compound, source, unit cell
"Fe0.63Ti0.37 (P63/mmc, MgZn2 type (C14), Fe2Ti phase at 37 at.% Ti)", experimental, "a = 4.81 Å, c = 7.85 Å"
AlB10 (orthorhombic), experimental, "a = 8.881 Å, b = 9.1 Å, c = 5.69 Å"
"ThC0.99 (Fm-3m, fcc, B1 (NaCl type), cooled from melt)", experimental, a = 5.346 Å
"Sm3Zn11 (powder, Al11La3 type)", experimental, "a = 4.452 Å, b = 13.179 Å, c = 8.838 Å"
"IrTe (P63/mmc, NiAs type)", experimental, "a = 3.93 Å, c = 5.386 Å"
"ZnIn2S4 (R3m, triply primitive hexagonal cell)", experimental, "a = 3.85 Å, c = 37.06 Å"
Mo2C, experimental, "b = 6.004 Å, c = 5.199 Å"
"Nd2Te3 (I-43d, Th3P4-defect structure)", experimental, a = 9.424 Å
"Ba0.7Dy0.3CoO3 (powder, orthorhombic, nominal oxygen content)", experimental, "a = 5.5 Å, b = 5.56 Å, c = 7.53 Å"
"LiFeAs (P4/nmm, anti-PbFCl type)", experimental, "a = 3.775 Å, c = 6.353 Å"
Pr(OH)2Cl (1s monoclinic), experimental, b = 3.894 Å
PuAs (fcc), experimental, a = 5.855 Å
"PrRh4Sb9Sn3 (Im-3, filled skutterudite)", experimental, a = 9.267 Å
"CoOOH (R-3m, trigonal)", experimental, "a = 2.85 Å, c = 13.15 Å"
SiF4 (cubic), experimental, a = 5.421 Å
"LuS (Fm-3m, NaCl type, 298 K)", experimental, a = 5.355 Å
"Sr (P63/mmc, β, hcp, high-temperature phase, 215-605 C)", experimental, "a = 4.31 Å, c = 7.05 Å"
"YbH2 (orthorhombic, 298 K)", experimental, "a = 5.889 Å, b = 3.576 Å, c = 6.789 Å"
"CuInSe2 (film, Cu:In:Se 23.33:25.46:51.21)", experimental, a = 5.771 Å
"TiN0.8C0.2 (Fm-3m, rock-salt)", experimental, a = 4.25 Å
"CeNi4B (superstructure, a = 8a0, 298 K)", experimental, "a = 40 Å, c = 6.98 Å"
NaFe(SO4)2 (eldfellite), experimental, "a = 8.043 Å, b = 5.139 Å, c = 7.115 Å"
CuYS2 (orthorhombic CuErS2 type), experimental, "a = 6.31 Å, b = 13.66 Å, c = 3.94 Å"
KGe (P-43n), experimental, a = 12.78 Å